Experimental results

composition & method & transverse speed of sound [km/s] \\
\hline
MgO (Fm-3m, rock salt, Hill average of single-crystal constants, 293 K) & experiment & 6 \\
Mg1.84Fe0.16SiO4 (olivine, slowest shear wave, along [010]) & experiment & 4.4 \\
Na0.76Ca0.24Al1.24Si2.76O8 (plagioclase, displacement along [010], along [100]) & experiment & 3.5 \\
Mg3Al2(SiO4)3 (Ia-3d, pyrope garnet) & experiment & 5 \\
SiO2 (quartz, Voigt-Reuss-Hill average from single-crystal elastic constants) & experiment & 4 \\
Pt & experiment & 1.8 \\
Ir (quasi-isotropic, 298 K) & experiment & 3.1 \\
CaMgSi2O6 (polycrystal, clinopyroxene) & experiment & 4.8 \\
Mg0.85Fe0.15SiO3 (orthopyroxene, displacement along [100], along [010]) & experiment & 4.9 \\
Al (polarised along [1-10], along [110], 293 K) & experiment & 2.9 \\
Li2GeO3 (along a) & experiment & 3.7 \\
TeO2 (P41212, paratellurite, polarised along [-110], along [110]) & experiment & 0.62 \\
PbF2 (Fm-3m, fluorite, Hill average of single-crystal constants, 300 K) & experiment & 1.7 \\
Mg (P63/mmc, polycrystal, hcp, drawn and annealed) & experiment & 3 \\
BeB2 (ceramic, contains small amount of Be2B, density 2.25 g/cm3) & experiment & 8.3 \\
Cu & experiment & 2.1 \\
Zr & experiment & 2.4 \\
Na0.42Ca0.58Al1.58Si2.42O8 (plagioclase, displacement along [100], along [011]) & experiment & 3.6 \\
NaAlSi2O6 (jadeite) & experiment & 5 \\
ZnSnAs2 & experiment & 2.5 \\
KAl2(AlSi3O10)(OH)2 (muscovite) & experiment & 3.4 \\
RbCl (Fm-3m, rock salt, Hill average of single-crystal elastic constants, 298 K) & experiment & 1.7 \\
C (graphite, in-plane polarised TA branch, in the basal plane) & experiment & 15 \\
Fe (Im-3m, α, 298 K) & experiment & 3.2 \\